Experimental results

- Tl2Ba4O7 (tetragonal): unit cell (lab-measured) a = 5.33 Å, c = 23.04 Å
- Li7AmO6 (hexagonal axes): unit cell (lab-measured) a = 5.54 Å, c = 15.65 Å
- Cs2CrF6 (Fm-3m, K2PtCl6 type): unit cell (lab-measured) a = 9.02 Å
- Te(OH)6(Na3P3O9)(K3P3O9): unit cell (lab-measured) a = 18.42 Å, b = 10.644 Å, c = 12.348 Å
- Zn1.10Mo6S8: unit cell (lab-measured) a = 9.54 Å, c = 10.28 Å
- NdN (Fm-3m, B1): unit cell (lab-measured) a = 5.132 Å
- Ar (Fm-3m, fcc): unit cell (lab-measured) a = 5.3 Å
- CoSi2 (cubic): unit cell (lab-measured) a = 5.364 Å
- Yb2SnSe4 (hexagonal): unit cell (lab-measured) a = 12.68 Å, c = 14.42 Å
- YCo2B2 (I4/mmm, 298 K): unit cell (lab-measured) c = 9.342 Å
- Cu2In (P63/mmc, NiAs type, room-temperature phase): unit cell (lab-measured) a = 4.29 Å
- InSb (F-43m, zincblende, 300 K): unit cell (lab-measured) a = 6.46 Å
- AgGaSe2 (I-42d, chalcopyrite): unit cell (lab-measured) a = 5.96 Å
- DyOs2 (P63/mmc, MgZn2 type (C14)): unit cell (lab-measured) a = 5.306 Å, c = 8.788 Å
- Zn(NH3)4Mo(O2)4 (I-4): unit cell (lab-measured) a = 8.523 Å, c = 7.024 Å
- Sn2F6 (Fm-3m, powder, γ, ordered ReO3 type, 497 K): unit cell (lab-measured) a = 8.321 Å
- Pb2Cu(OH)4Cl2: unit cell (lab-measured) a = 5.84 Å, c = 5.47 Å
- NH4IO4 (tetragonal): unit cell (lab-measured) a = 5.95 Å, c = 12.816 Å
- NdScO3 (orthorhombic, Pbnm): unit cell (lab-measured) a = 5.586 Å, b = 5.772 Å, c = 8.017 Å
- Al2Si4O11 (triclinic): unit cell (lab-measured) a = 5.14 Å, b = 9.116 Å, c = 9.504 Å
- Ca10(PO4)6F1.2(OH)0.8 (powder, apatite): unit cell (lab-measured) a = 9.411 Å, c = 6.89 Å
- Ho5Co6Sn18 (I41/acd, polycrystal, Tb5Rh6Sn18 type, 753 K): unit cell (lab-measured) a = 13.634 Å, c = 27.288 Å
- Ag3Mn2Pb4Sb7As4S24 (powder, oyonite): unit cell (lab-measured) a = 19.175 Å, b = 12.777 Å, c = 8.182 Å
- CuInSe2 (chalcopyrite, 298 K): unit cell (lab-measured) a = 5.789 Å, c = 11.612 Å